Reported measurements

compound	reflectance (lab-measured) [%]
Ti (at 5000 nm)	87
Pd (at 600 nm, smooth surface, 298 K)	59